For Li₂BaSiSe₄, $E_g$ = 2.47 eV. Another example is barium metatantalate (BaTa₂O₆), with an energy gap of around 4.1 eV. Cu₂BaSiSe₄ ($E_g$ = 2.62 eV) is a semiconductor. Cu₂BaGeS₄ is a semiconductor. Its energy gap is 2.49 eV.